[measured] AlN (film, constant strain, sputtered on Si, along c): static permittivity = 10.2